Measured properties

Experiments find that PbO2 (plattnerite) has a formation enthalpy of -66 kcal/mol.
Experiments find that NaCd2 (298 K) has a formation enthalpy of -7 kcal/mol.
Experiment gives Nb2N (hexagonal close-packed, 298 K) a formation enthalpy of -61 kcal/mol.
Experiments find that ZrH2 (298.15 K) has a formation enthalpy of -40 kcal/mol.
Experiment gives TiC (composition TiC0.996, corrected with newer TiO2 formation heat, 298 K) a formation enthalpy of -44 kcal/mol.
Experiments find that K0.33Al2.33Si3.67O10(OH)2 (K-montmorillonite) has a formation enthalpy of -1370 kcal/mol.
Experiments find that Hg2(N3)2 (298 K) has a formation enthalpy of 133 kcal/mol.
Experiments find that CrB2 (P6/mmm, C32, hexagonal) has a formation enthalpy of -31 kcal/mol.
Experiments find that Be(OH)2 (beta, 298 K) has a formation enthalpy of -216 kcal/mol.
Experiment gives NH4I a formation enthalpy of -49 kcal/mol.
Experiments find that MoS2 has a formation enthalpy of -65 kcal/mol.
Experiments find that WO2 has a formation enthalpy of -137 kcal/mol.